[measured] B (rhombohedral): cohesive energy = 5.8 eV per atom
[measured] AlBr3: cohesive energy = 3 eV per atom
[measured] Nb (Im-3m, bcc, sublimation enthalpy at 298 K, 298 K): cohesive energy = 7.5 eV per atom
[measured] As2O3: cohesive energy = 4.2 eV per atom
[measured] Gd (hexagonal): cohesive energy = 4.1 eV per atom
[measured] Rh (heat of sublimation at 298 K, 298 K): cohesive energy = 5.8 eV per atom
[measured] Ge (enthalpy of atomisation to monatomic gas at 298 K, 298 K): cohesive energy = 3.9 eV per atom
[measured] Ti6O11 (0 K): cohesive energy = 6.6 eV per atom
[measured] Ga (sublimation energy): cohesive energy = 2.8 eV per atom
[measured] Eu (heat of sublimation at 298 K, 298 K): cohesive energy = 1.9 eV per atom
[measured] K2S: cohesive energy = 2.9 eV per atom
[measured] RbI (Fm-3m, NaCl structure): cohesive energy = 2.7 eV per atom